Reported measurements

[experimental] PrGaO3 (average): linear thermal expansion coefficient = 9.5 10⁻⁶/K
[experimental] As (R-3m, α (grey), along c, 293 to 473 K): linear thermal expansion coefficient = 47.2 10⁻⁶/K
[experimental] TiC (whisker, 293 to 1273 K): linear thermal expansion coefficient = 7.5 10⁻⁶/K
[experimental] SrSmCo1.4Mn0.6O6 (double perovskite, oxygen-deficient (O6-delta), wide-range average, may include chemical expansion, 298 to 1123 K): linear thermal expansion coefficient = 18 10⁻⁶/K
[experimental] Al2O3 (α, 298 K): linear thermal expansion coefficient = 5.43 10⁻⁶/K
[experimental] TiB2 (298 K): linear thermal expansion coefficient = 4.3 10⁻⁶/K
[experimental] Sb (approximate, 298 K): linear thermal expansion coefficient = 11 10⁻⁶/K
[experimental] Ge30P10S60 (amorphous): linear thermal expansion coefficient = 15 10⁻⁶/K
[experimental] SiC (ceramic, pressureless sintered, 3.12 g/cm3): linear thermal expansion coefficient = 4.7 10⁻⁶/K
[experimental] TiO2 (ceramic, rutile): linear thermal expansion coefficient = 9.2 10⁻⁶/K
[experimental] Mg(OH)2 (brucite, along c, 298 K): linear thermal expansion coefficient = 44.8 10⁻⁶/K
[experimental] AlN (ceramic, hot-pressed, 298 to 473 K): linear thermal expansion coefficient = 3.7 10⁻⁶/K
[experimental] Ti (α, mean from 20 °C, 293 to 473 K): linear thermal expansion coefficient = 9.4 10⁻⁶/K
[experimental] C (P63/mmc, graphite, along c): linear thermal expansion coefficient = 28 10⁻⁶/K
[experimental] LuVO4 (I41/amd, zircon, average over axes, 298 to 1273 K): linear thermal expansion coefficient = 6.34 10⁻⁶/K
[experimental] MgCr2O4 (293 K): linear thermal expansion coefficient = 6.2 10⁻⁶/K